Laboratory data

formula & method & Young's modulus [GPa] \\
\hline
MgCO3 (magnesite) & experiment & 170 \\
MgO (polycrystal, cubic, isotropic average from single-crystal data, 293 K) & experiment & 300 \\